When Ge0.3Si0.7 (1.5e+20 carriers per cm³, n-type, P-doped, 773 K) is measured, the Seebeck coefficient is -227 μV/K. When Sb2Te3 (8.9e+19 carriers per cm³, tetradymite-type, p-type, in the basal plane, 300 K) is measured, the Seebeck coefficient is 79 μV/K. Researchers measured Pt (273 K) and found that its Seebeck coefficient is -4.42 μV/K. Researchers measured Sc (P63/mmc, α (hcp), along c, 298 K) and found that its Seebeck coefficient is -2.65 μV/K. Researchers measured Bi (undoped, along a, 300 K) and found that its Seebeck coefficient is -50 μV/K. When Li (223 K) is measured, the Seebeck coefficient is 8.3 μV/K. When PrB6 (polycrystal, hot-pressed, values corrected to or at zero porosity, 298 K) is measured, the Seebeck coefficient is -0.6 μV/K. Researchers measured Ni3Al (Pm-3m, L1_2, smoothed values, 500 K) and found that its Seebeck coefficient is 1.8 μV/K. Researchers measured V3N and found that its Seebeck coefficient is -5.3 μV/K. Researchers measured Ni0.7488Al0.2512 (polycrystal, nominal composition, 300 K) and found that its Seebeck coefficient is 5 μV/K. Researchers measured YBa2Cu3O7 (ceramic, approximate value, 200 K) and found that its Seebeck coefficient is 3 μV/K. When Ta (373 K) is measured, the Seebeck coefficient is -3.3 μV/K. Researchers measured Ni0.76Al0.24 (Pm-3m, L1_2, smoothed values, 1000 K) and found that its Seebeck coefficient is -4.8 μV/K. Researchers measured Au (573 K) and found that its Seebeck coefficient is 3.1 μV/K. When CoSbS (6.9e+19 carriers per cm³, 2 at% Ni added, n-type, 298 K) is measured, the Seebeck coefficient is -213 μV/K. Researchers measured Bi1.94Sb0.01Te2.76Se0.29 (polycrystal, 4.2e+19 carriers per cm³, n-type, ball milled 10 h, hot pressed 420 C) and found that its Seebeck coefficient is -208 μV/K.